Experimental results

## TlCaCl3
Experimental results
melting point: 683 °C

## YAlO3 (perovskite)
Experimental results
melting point: 1913 °C

## AgIn5S8 (spinel)
Experimental results
melting point: 1075 °C

## Sc5Pb3
Experimental results
melting point: 1700 °C

## Hf
Experimental results
melting point: 2233 °C

## KBH4
Experimental results
melting point: 607 °C

## C3S2
Experimental results
melting point: -0.5 °C

## Tl5Te3 (congruent maximum, composition assigned as Tl5Te3)
Experimental results
melting point: 442 °C

## Mo (approximate)
Experimental results
melting point: 2600 °C

## NF3 (solid)
Experimental results
melting point: -206.8 °C

## H8Si(Mo2O7)6(H2O)28
Experimental results
melting point: 45 °C

## CaMgSiO4 (monticellite)
Experimental results
melting point: 1490 °C

## Cu (99.95% purity, solidus equals liquidus)
Experimental results
melting point: 1083 °C

## HfC0.905 (maximum melting point, at 47.5 at.% C)
Experimental results
melting point: 3830 °C

## Ni3S2 (incongruent, melts with decomposition)
Experimental results
melting point: 808 °C

## Cs
Experimental results
melting point: 28.4 °C

## (HF)2(H2O) (solid, incongruent, peritectic)
Experimental results
melting point: -75 °C

## KCN
Experimental results
melting point: 623 °C

## Tl2Ge2S5 (congruent)
Experimental results
melting point: 595 °C

## LiH3(SeO3)2 (monoclinic)
Experimental results
melting point: 110 °C

## MnSiO3 (rhodonite, incongruent, to tridymite and liquid)
Experimental results
melting point: 1291 °C

## S (at 1 atm)
Experimental results
melting point: 115.2 °C

## NbF5
Experimental results
melting point: 73 °C

## Mg2P2O7
Experimental results
melting point: 1383 °C

## SrTe3 (incongruent)
Experimental results
melting point: 850 °C

## V2O5 (Pmmn, orthorhombic, approximate)
Experimental results
melting point: 670 °C

## Ir (Fm-3m, fcc)
Experimental results
melting point: 2450 °C

## Mn3O4 (in air)
Experimental results
melting point: 1567 °C

## Al6Si2O13 (mullite, incongruent, approximate)
Experimental results
melting point: 1810 °C

## LiGdF4 (incongruent)
Experimental results
melting point: 750 °C

## TiB (incongruent, peritectic)
Experimental results
melting point: 2190 °C

## PS(NCO)3
Experimental results
melting point: 8.8 °C